formula	defect level below the conduction band (experimental) [eV]
Ge (double acceptor, substitutional, -/2-, for Ni)	0.3
Y2O3 (3+ ground state, optical photoionization threshold, for Pr, 298 K)	3.9
Si (donor, substitutional, for P, 300 K)	0.044
C (diamond, substitutional donor, for N)	1.7
FeSi2 (film, β, donor, Co as unintentional impurity, for Co, 280 to 320 K)	0.02
Si (shallower of two levels, electron-irradiated n-type epilayer, annealed at 220 C, for divacancy)	0.22
GaAs (donor, midgap level, for EL2 (As antisite or As antisite complex))	0.75
Si (donor, optical ionization energy, for As)	0.053
Si (donor, for As)	0.056
Ge (donor, for Bi, 4 to 20 K)	0.012
Si (Fd-3m, diamond, shallow donor, for As)	0.054
Si (interstitial Ti, trap E150, apparent activation energy, for Ti)	0.27
InP (deep acceptor, Fe3+/Fe2+, for Fe)	0.65
SrTiO3 (donor, in-gap state maximum, approximate, deeper of two levels, reduced crystal, for O vacancy)	1.1
SiC (4H, Z1/2 centre, acceptor, (2-/0), for carbon vacancy)	0.68
Ge (negatively charged divacancy, for divacancy)	0.39
Si (acceptor level, for Au)	0.55
SiC (P63mc, 6H, donor, thermal emission activation energy, N-doped crystal, tentative identification, for V)	1.5
ZnS (donor, Zn site, for Sc)	0.35
Si (for Ti-H complex)	0.31
GaAs (simple donor, for Sn)	0.006
CaF2 (divalent rare-earth ion, photoionization threshold, for Ho, 300 K)	1.8
SiC (P63mc, film, 4H, EH6 centre, donor, n-type epilayer, for C vacancy)	1.3
Si (donor, for As)	0.052